Laboratory data

## SiC (P63mc, 6H, p-type, with Al)
Experimental results
Schottky barrier for holes: 1.71 eV

## GaP ((110) face, laterally homogeneous, image-force corrected, with Na)
Experimental results
Schottky barrier for holes: 1.1 eV

## Si ((111) face, p-type, substrate heated during deposition, with Cu)
Experimental results
Schottky barrier for holes: 0.46 eV

## GaAs ((110) face, p-type, cleaved surface, Ag up to 20 monolayers, with Ag)
Experimental results
Schottky barrier for holes: 0.35 eV

## Si ((111) face, epitaxial type A, 7-fold interface, with NiSi2)
Experimental results
Schottky barrier for holes: 0.47 eV

## Si ((100) face, 5e+15 carriers per cm³, p-type; effective barrier lowered by about 10% facets at inhomogeneous epitaxial interface, with NiSi2)
Experimental results
Schottky barrier for holes: 0.64 eV

## GaN (film, Ni/Au contact annealed in O2 at 550 C, Mg-doped p-GaN on AlGaN heterostructure, flat sapphire substrate, higher edge dislocation density, with Ni)
Experimental results
Schottky barrier for holes: 0.57 eV

## SiC (P63mc, (0001) face, 4H, p-type, contact annealed at 300 C, ideality factor 1.07, with Ti)
Experimental results
Schottky barrier for holes: 1.94 eV

## CuGaS2 (with Cu)
Experimental results
Schottky barrier for holes: 0.9 eV

## SiC (P63mc, 4H, p-type, before anneal, with Au)
Experimental results
Schottky barrier for holes: 1.35 eV

## Si (p-type Si, not corrected for image force, with Yb)
Experimental results
Schottky barrier for holes: 0.77 eV

## Si (with Au)
Experimental results
Schottky barrier for holes: 0.32 eV

## Si3N4 (amorphous, film, with Au)
Experimental results
Schottky barrier for holes: 1.5 eV

## Si (p-type, with NiSi)
Experimental results
Schottky barrier for holes: 0.43 eV